Experimental results

Measurements on Ge (298 K) yield an electron mobility of 0.34 m²/(V s).

By experiment, one obtains for In0.53Ga0.47As (film, 2.3e+14 carriers per cm³, undoped, at 1.42 T, epitaxial on InP, Hall, 300 K) an electron mobility of 0.7 m²/(V s).

Measurements on PbTe (n-type, Cr-doped above 1.3e19 cm-3, approximate, Hall, 4.2 K) yield an electron mobility of 7 m²/(V s).

By experiment, one obtains for Mg2Ge (300 K) an electron mobility of 0.04 m²/(V s).

Measurements on ZnTe (highest observed, 300 K) yield an electron mobility of 0.034 m²/(V s).

By experiment, one obtains for HgTe (4.5e+17 carriers per cm³, 298 K) an electron mobility of 2 m²/(V s).

Measurements on InAs (pure, 300 K) yield an electron mobility of 3.3 m²/(V s).

Measurements on InAs (film, 4e+15 carriers per cm³, undoped epitaxial layer on n++-InAs, 77 K) yield an electron mobility of 4.7 m²/(V s).